Values from experiment

## As2S3 (P21/c, at 640 nm, orpiment, R1, lower polarised reflectance)
Experimental results
reflectance: 19 %

## Sb (at 600 nm, polished surface, 293 K)
Experimental results
reflectance: 66.5 %

## CaMn2O4 (marokite, in air, upper value of bireflectance)
Experimental results
reflectance: 19.4 %

## CdS (P63mc, at 540 nm, greenockite, wurtzite type, natural mineral)
Experimental results
reflectance: 19.6 %

## Ag (at 1000 nm, band 0.9-1.1 um, 298 K)
Experimental results
reflectance: 96.4 %

## Bi4Se2S (laitakarite, mean, green light, in air, natural mineral)
Experimental results
reflectance: 50 %

## Ag (at 488 nm)
Experimental results
reflectance: 94 %

## CaMn2O4 (at 546 nm, marokite, maximum of anisotropic reflectance, polished section)
Experimental results
reflectance: 18.3 %

## Au (film, at 600 nm, fresh vacuum-evaporated surface)
Experimental results
reflectance: 91.9 %

## PbS (at 546 nm, galena, in air)
Experimental results
reflectance: 42.9 %

## NiS (at 589 nm, millerite, R'e, section may not be exactly parallel to c, along c)
Experimental results
reflectance: 59 %

## Pb13CuSb7S24 (Pmn21, at 400 nm, R2 of bireflectance pair, polished section)
Experimental results
reflectance: 44.5 %

## FeAsS (P21/c, arsenopyrite)
Experimental results
reflectance: 48.5 %

## TlAsS2 (P21/c, lorandite, green light)
Experimental results
reflectance: 29 %

## SiO2 (at 589 nm, cristobalite)
Experimental results
reflectance: 3.8 %

## Pd3Ag2S (P4332, at 650 nm, coldwellite)
Experimental results
reflectance: 45 %

## Cu (yellow light)
Experimental results
reflectance: 73.2 %

## W (at 187.8 nm)
Experimental results
reflectance: 63.1 %

## Fe2Al5 (at 500 nm)
Experimental results
reflectance: 49.3 %

## AgBi3S5 (C2/m, at 400 nm, pavonite, R1, lower of two polarised values)
Experimental results
reflectance: 46.3 %

## Co (at 12398 nm, along c)
Experimental results
reflectance: 98.2 %

## CuSe (P63/mmc, at 640 nm, klockmannite, R1, lower of the anisotropic pair)
Experimental results
reflectance: 13.8 %

## Al (at 248 nm, mainly polished surfaces, 298 K)
Experimental results
reflectance: 93 %

## Cu (film, at 220 nm, freshly evaporated mirror coating)
Experimental results
reflectance: 40.1 %